In the laboratory, CrSi (load 0.5 N, 293 K) shows a microindentation hardness of 10.05 GPa.